{"formula": "Cu (solid-vapor, at the melting point)", "source": "lab-measured", "mean surface energy [J/m²]": 1.72}